mercury thiogallate (HgGa₂S₄)
Band gap: 2.84 eV

CaHg
Band gap: 0 eV